Values from experiment

## AgGaS2 (tetragonal, 298 K)
Measured results
elastic constant C13: 59.2 GPa

## CdS (greenockite, 298 K)
Measured results
elastic constant C13: 47.3 GPa

## GaSe
Measured results
elastic constant C13: 12.1 GPa

## ZnS (P63mc, wurtzite, 298 K)
Measured results
elastic constant C13: 42 GPa